According to lab measurements, NaCl (Fm-3m, rock salt, Hill average from single-crystal constants, 300 K) has a longitudinal speed of sound of 4.555 km/s.

According to lab measurements, TiB2 (ceramic, ceramic of density 4.452 g/cm3) has a longitudinal speed of sound of 10.93 km/s.

In the laboratory, NaAlSi2O6 (jadeite, average over directions, extrapolated from high pressure to atmospheric, natural crystal) shows a longitudinal speed of sound of 8.5 km/s.

In the laboratory, KCl (along [110]) shows a longitudinal speed of sound of 3.84 km/s.

In the laboratory, SiO2 (quartz, x-cut, along a) shows a longitudinal speed of sound of 5.8 km/s.

In the laboratory, H2O (hexagonal, along c, 257 K) shows a longitudinal speed of sound of 3.99 km/s.

According to lab measurements, Na (along [110], 210 K) has a longitudinal speed of sound of 3.31 km/s.

According to lab measurements, SiC (ceramic, armour-grade tile, density 3.152 g/cm3) has a longitudinal speed of sound of 11.99 km/s.

In the laboratory, V (cubic, along [100], 298 K) shows a longitudinal speed of sound of 6.15 km/s.

According to lab measurements, C (graphite, along c) has a longitudinal speed of sound of 4 km/s.

In the laboratory, NH4H2PO4 (tetragonal, along c, 293 K) shows a longitudinal speed of sound of 4.35 km/s.

In the laboratory, Mg3Al2Si3O12 (Ia-3d, pyrope, Voigt-Reuss-Hill average, 298 K) shows a longitudinal speed of sound of 8.96 km/s.

In the laboratory, SiO2 (α-quartz, along X) shows a longitudinal speed of sound of 5.7 km/s.

According to lab measurements, Tb has a longitudinal speed of sound of 2.94 km/s.

According to lab measurements, BaF2 (along [100], 298 K) has a longitudinal speed of sound of 4.27 km/s.

In the laboratory, Ge (along [110]) shows a longitudinal speed of sound of 5.39 km/s.